{"formula": "ErFeO3 (orthorhombic distorted perovskite, weak ferromagnetism of canted antiferromagnet, along c)", "source": "lab-measured", "saturation magnetisation [T]": 0.0081}
{"formula": "NiFe2O4 (0 K)", "source": "lab-measured", "saturation magnetisation [T]": 0.38}